Reported measurements

[lab-measured] Th (fcc): Young's modulus = 78.6 GPa
[lab-measured] Ta (polycrystal, indentation modulus, nanocrystalline, 170 nm grains, hot-pressed mechanically milled powder): Young's modulus = 164 GPa
[lab-measured] Si (5 um thick SOI layer, along [111]): Young's modulus = 180 GPa
[lab-measured] ZnO (P63mc, wurtzite): Young's modulus = 124 GPa
[lab-measured] Be (commercial grade S-200, 298 K): Young's modulus = 303 GPa
[lab-measured] Al70.4Pd21.2Mn8.4 (icosahedral quasicrystal): Young's modulus = 161 GPa
[lab-measured] Al (approximate): Young's modulus = 71.59 GPa
[lab-measured] LaMgAl11O19 (P63/mmc, magnetoplumbite): Young's modulus = 304 GPa
[lab-measured] Sr(Zr0.9Yb0.1)O2.95 (ceramic): Young's modulus = 150 GPa
[lab-measured] Au (bulk material): Young's modulus = 74 GPa
[lab-measured] Ta (annealed, gas-free, from smoothed data): Young's modulus = 177 GPa
[lab-measured] Ta4AlC3 (β): Young's modulus = 324 GPa
[lab-measured] B (approximate): Young's modulus = 441 GPa
[lab-measured] Si (amorphous, uncertainty 20 GPa, 298 K): Young's modulus = 80 GPa
[lab-measured] Ti (298 K): Young's modulus = 115 GPa
[lab-measured] Pd (fcc, 298 K): Young's modulus = 126 GPa
[lab-measured] Al (polycrystal, random grain orientation): Young's modulus = 68.9 GPa
[lab-measured] Al2O3 (ceramic, isotropic isopressed body, some porosity, 295 K): Young's modulus = 368 GPa
[lab-measured] SiO2 (amorphous, fused silica): Young's modulus = 75.2 GPa
[lab-measured] BeAl2O4 (chrysoberyl, approximate value): Young's modulus = 470 GPa
[lab-measured] WC (fibre or wire, tensile): Young's modulus = 717 GPa
[lab-measured] SiO2 (amorphous, drawn fibre, 15 um diameter, +/-20%): Young's modulus = 79 GPa
[lab-measured] CsI (polycrystal, cubic, 293 K): Young's modulus = 18 GPa
[lab-measured] Cu64Zr36 (amorphous, metallic glass): Young's modulus = 92.3 GPa
[lab-measured] C (polycrystal, graphite, pyrolytic graphite, highly oriented, processed below 2500 C, along c): Young's modulus = 11.7 GPa
[lab-measured] Al2O3 (ceramic, substrate ceramic, density 3.76 g/cm3): Young's modulus = 330 GPa
[lab-measured] Ti (P63/mmc, α (hcp), high purity, 298 K): Young's modulus = 108 GPa
[lab-measured] Mg (polycrystal, extruded, 0.05% porosity): Young's modulus = 43 GPa
[lab-measured] Si (film, polysilicon MEMS layer): Young's modulus = 158 GPa
[lab-measured] C (diamond, natural diamond): Young's modulus = 1050 GPa
[lab-measured] Pb(Zn0.3333Nb0.6667)0.91Ti0.09O3 (constant field, poled plate with giant k31): Young's modulus = 8.9 GPa
[lab-measured] KAl3Si3O10(OH)2 (muscovite): Young's modulus = 78.7 GPa